Measured properties

Measurements on CuGeO3 (orthorhombic, approximate cell dimensions) yield a unit cell of a = 4.8 Å, b = 8.5 Å, c = 2.94 Å. By experiment, one obtains for NaNH2 (orthorhombic, 298 K) a unit cell of a = 8.964 Å, b = 10.456 Å, c = 8.073 Å. Measurements on Er (hcp) yield a unit cell of a = 3.56 Å. Measurements on Ni2SiO4 (olivine type) yield a unit cell of a = 4.71 Å, b = 10.12 Å, c = 5.92 Å. By experiment, one obtains for BeCl2 (β (orthorhombic)) a unit cell of a = 16.08 Å, b = 14.48 Å, c = 10.1 Å. By experiment, one obtains for Hg2GeSe4 (tetragonal, low-temperature modification) a unit cell of a = 5.67 Å. Measurements on CaMgB6O11(H2O)6 (hydroboracite) yield a unit cell of b = 6.62 Å, c = 8.24 Å. By experiment, one obtains for Yb5In2Sb6 (orthorhombic) a unit cell of a = 7.395 Å. By experiment, one obtains for Ho2SiO5 (RE2[SiO4]O structure type B, B2/b setting, unique axis c) a unit cell of a = 14.35 Å, b = 10.37 Å, c = 6.71 Å. By experiment, one obtains for Be (P63/mmc, hcp) a unit cell of a = 2.268 Å, c = 3.594 Å. By experiment, one obtains for Pb(Mn0.0667Nb0.1333Zr0.416Ti0.384)O3 (film, perovskite, tetragonal cell assumed, near morphotropic boundary, on SrRuO3/Pt/Ti/SiO2/Si) a unit cell of a = 4.104 Å, c = 4.066 Å. Measurements on CsCl (cubic) yield a unit cell of a = 4.123 Å. By experiment, one obtains for Li3Hg (Fm-3m, BiF3 type) a unit cell of a = 6.561 Å. By experiment, one obtains for Ba8CoRh6O21 (modulated BaNiO3-related, modulated structure with two c-axis subcell repeats) a unit cell of a = 10.043 Å. Measurements on Ag2Se1.04 (polycrystal, β, orthorhombic, nominal composition, after spark plasma sintering) yield a unit cell of a = 4.335 Å, b = 7.066 Å, c = 7.768 Å. Measurements on Fe11Zn40 (F-43m, Γ1, fcc) yield a unit cell of a = 17.963 Å. Measurements on Tb (cph) yield a unit cell of a = 3.6 Å. By experiment, one obtains for CuPbAsO4OH (duftite) a unit cell of a = 7.81 Å, b = 9.19 Å. By experiment, one obtains for Pd0.165Sb0.835 (Pm-3m, simple cubic, metastable phase) a unit cell of a = 3 Å. By experiment, one obtains for TlBi (Pm-3m, CsCl type) a unit cell of a = 3.98 Å. Measurements on Dy2Rh3Ge5 (Lu2Co3Si5 type) yield a unit cell of a = 9.94 Å, b = 12.035 Å, c = 5.827 Å. By experiment, one obtains for RuTe2 (Pa-3, pyrite type (C2)) a unit cell of a = 6.373 Å. By experiment, one obtains for Dy3Co2Ge4 (Tb3Co2Ge4 type, monoclinic, gamma = 107.83 deg) a unit cell of a = 10.59 Å, c = 4.135 Å. By experiment, one obtains for CdSn3Te4 (Fm-3m, film, rock salt) a unit cell of a = 6.238 Å. By experiment, one obtains for Bi4Ti3O12 (Aurivillius, B1a1) a unit cell of b = 5.408 Å. Measurements on Gd6HfO11 (hexagonal) yield a unit cell of a = 9.957 Å, c = 18.79 Å. By experiment, one obtains for Ni2MnGa (modulated tetragonal martensite, martensite, below 200 K transformation) a unit cell of a = 5.925 Å, c = 5.563 Å. Measurements on Bi9Ti3Fe5O27 yield a unit cell of a = 5.491 Å, b = 5.502 Å, c = 76.2 Å. Measurements on HfNa5As3 (Na5SiP3 type) yield a unit cell of a = 13.844 Å, b = 7.549 Å, c = 8.433 Å. Measurements on Pd0.45Al0.55 (Pm-3m, CsCl type (B2), high-temperature form, quenched from 700 C) yield a unit cell of a = 3.04 Å. Measurements on Co(PO3)2 yield a unit cell of a = 9.73 Å, b = 8.872 Å, c = 4.978 Å. By experiment, one obtains for Fe2P (hexagonal) a unit cell of a = 5.865 Å, c = 3.456 Å.